Measurements on Cs2ZnCl4 (at 589 nm, middle principal value) yield a refractive index of 1.59.
Measurements on Al2Si2O5(OH)4 (at 589 nm, nacrite, single mean value for anisotropic crystal) yield a refractive index of 1.56.
By experiment, one obtains for NaAlSiO4 (at 589 nm, carnegieite, single listed value) a refractive index of 1.52.
By experiment, one obtains for Hg2Cl2 (at 589 nm, tetragonal, in the basal plane) a refractive index of 1.9733.
By experiment, one obtains for Ag2S2O6(H2O)2 (at 486 nm, orthorhombic, least principal value) a refractive index of 1.6404.
By experiment, one obtains for KMgSO4Cl(H2O)3 (at 589 nm, kainite, greatest principal value) a refractive index of 1.516.
Measurements on Zn0.84Mg0.16SO4(H2O)4 (P21/c, at 589 nm, boyleite, greatest principal value) yield a refractive index of 1.536.
By experiment, one obtains for SiO2 (at 2000 nm, crystalline, in the basal plane) a refractive index of 1.52.
Measurements on MgAl2O4 (Fd-3m, at 589 nm, spinel, rounded value) yield a refractive index of 1.72.
Measurements on TlCl (at 10000 nm, cubic) yield a refractive index of 2.193.
Measurements on CaY2(CO3)4(H2O)4 (at 589 nm, middle principal value) yield a refractive index of 1.612.
Measurements on Ag3AsS3 (at 4620 nm, proustite, along c, 293 K) yield a refractive index of 2.5178.